Values from experiment

compound	unit cell (experimental)
CrCl3 (P3112, CrCl3 type (D0_4))	a = 6.01 Å, c = 17.3 Å